Task: give the experimental result for Ca10(PO4)6(OH)1.9F0.1 (P63/m, apatite).
Answer: unit cell c = 6.876 Å